Experimental results

Researchers measured RbBr (Fm-3m, rock salt, X-ray density, 295 K) and found that its density is 3.359 g/cm³.

Researchers measured HgO (red form, 300.5 K) and found that its density is 11.08 g/cm³.